Laboratory data

By experiment, one obtains for TiCl2 (P-3m1, CdI2 type) a density of 3.06 g/cm³.

Measurements on Li2Si2O5 (orthorhombic) yield a density of 2.454 g/cm³.

Measurements on K2(UO2)2(VO4)2(H2O)3 (carnotite, specific gravity, water content variable) yield a density of 4.6 g/cm³.

Measurements on Ag0.899Pd0.101 (nominal 90Ag-10Pd by weight) yield a density of 10.57 g/cm³.

Measurements on CaAl2Si6O16(H2O)4 (yugawaralite) yield a density of 2.2 g/cm³.

By experiment, one obtains for CuI (γ) a density of 5.67 g/cm³.

By experiment, one obtains for Fe2B (298 K) a density of 7.3 g/cm³.

Measurements on Th (Fm-3m, fcc, 293 K) yield a density of 11.66 g/cm³.

Measurements on FeCe2S4 (monoclinic superstructure, X-ray density) yield a density of 5.13 g/cm³.

Measurements on Ta2O5 (printed as specific gravity) yield a density of 8.2 g/cm³.

By experiment, one obtains for Na0.18Ca0.82Al1.82Si2.18O8 (bytownite (plagioclase), natural mineral, minor K and Fe) a density of 2.742 g/cm³.

Measurements on MgFe2O4 (Fd-3m, spinel) yield a density of 4.4 g/cm³.

By experiment, one obtains for ZnO (theoretical density) a density of 5.61 g/cm³.

By experiment, one obtains for As (R-3m, arsenic, X-ray density, 299 K) a density of 5.776 g/cm³.

Measurements on La (P63/mmc, hcp) yield a density of 6.14 g/cm³.

By experiment, one obtains for Ti (Im-3m, bcc (β), 1153 K) a density of 4.31 g/cm³.

Measurements on PdTe (P63/mmc, kotulskite, nickeline type) yield a density of 9.18 g/cm³.

By experiment, one obtains for HgIn2S4 (Fd-3m, spinel, calculated from lattice parameter) a density of 5.815 g/cm³.

By experiment, one obtains for PuOI (tetragonal) a density of 8.47 g/cm³.

Measurements on Gd (Im-3m, bcc, phase above 1262 C, structure assignment uncertain) yield a density of 7.8 g/cm³.

By experiment, one obtains for Cu6Ge2Se6 (experimental density) a density of 5.88 g/cm³.

Measurements on La3Ni2B2N3 (tetragonal, calculated from X-ray cell) yield a density of 6.942 g/cm³.

Measurements on KNO3 (saltpetre) yield a density of 2.11 g/cm³.

By experiment, one obtains for Ru a density of 12.28 g/cm³.

Measurements on VOSO4 (P4/n, powder, α, X-ray density) yield a density of 3.36 g/cm³.

By experiment, one obtains for UGa5Co (P4/mmm, HoGa5Co type, X-ray density) a density of 8.88 g/cm³.

Measurements on GaF3 (powder, after heating to 630 C in fluorine) yield a density of 4.47 g/cm³.

Measurements on As (γ (yellow), listed as specific gravity) yield a density of 2 g/cm³.

By experiment, one obtains for Fe2(SO4)3(H2O)9 (coquimbite) a density of 2.11 g/cm³.

Measurements on Cd0.5Th0.5AsO4 (I41/amd, zircon, X-ray density from lattice constants) yield a density of 6.287 g/cm³.

Measurements on Ba(Ni0.33Ta0.67)O3 (perovskite-type) yield a density of 8.017 g/cm³.

Measurements on H6K3Al5(PO4)8(H2O)18 (taranakite) yield a density of 2.09 g/cm³.